beryllium aluminate (BeAl₂O₄)
Band gap: 9.0 eV

HfNi₂Al
Band gap: 0 eV

Mg₃Al₂Si₃O₁₂
Band gap: 8.7 eV

Al₄SiO₈
Band gap: 7.7 eV